compound, source, unit cell
"P (black, orthorhombic)", lab-measured, "a = 3.316 Å, b = 10.478 Å, c = 4.376 Å"
CuGd3SnS7 (hexagonal), lab-measured, a = 9.8 Å
"LiNdS2 (Fm-3m, NaCl type, disordered cations)", lab-measured, a = 5.628 Å
CuGd3SiS7 (hexagonal), lab-measured, a = 9.93 Å
"LuOs3B2 (P6/mmm, hexagonal CeCo3B2 type)", lab-measured, "a = 5.457 Å, c = 3.052 Å"
"ZrN (cubic, 298 K)", lab-measured, a = 4.56 Å
"Sm0.9Zr0.1Fe10Si2 (I4/mmm, powder, ThMn12 type, nominal composition)", lab-measured, "a = 8.439 Å, c = 4.754 Å"
Ca0.5Sr0.5AlSiN3 (orthorhombic), lab-measured, a = 9.827 Å
"BaPbO3 (perovskite, cubic or pseudocubic perovskite cell)", lab-measured, a = 4.273 Å
"RbIO4 (I41/a, scheelite type)", lab-measured, "a = 5.87 Å, c = 12.94 Å"
"Tl2Ba2CuO6 (I4/mmm, tetragonal)", lab-measured, "a = 3.864 Å, c = 23.139 Å"
W (β-W), lab-measured, a = 5 Å